Values from experiment

compound, source, linear thermal expansion coefficient [10⁻⁶/K]
"Mo0.66Re0.34 (50 wt% Re, well-annealed, provisional values, 1400 K)", experimental, 8
"C (Fd-3m, diamond, natural diamond, 1000 K)", experimental, 4.32
"Ti (α, 1000 K)", experimental, 11.6
B4C (rhombohedral), experimental, 6.08
"Cu2O (Pn-3m, cuprite, 283 K)", experimental, 0.23
GaAs (cubic), experimental, 6
Cu0.973Sn0.027 (293 K), experimental, 18
WSi2 (293 to 1273 K), experimental, 8.25
"Mg (hcp, room temperature or 0-100 C mean)", experimental, 26.1
"LiF (Fm-3m, NaCl structure, 300 K)", experimental, 35.5
Ni (873 K), experimental, 17.8
"LiAlO2 (P41212, γ, tetragonal, along a)", experimental, 7.1
"Al22.667O28N4 (ALON, typical composition x = 1, 300 to 473 K)", experimental, 5.8
"U0.8Pu0.2N (Fm-3m, rock-salt, mean up to 1270 K)", experimental, 9.8
Se (298 K), experimental, 37.8
TlCl (99.999% purity), experimental, 54.57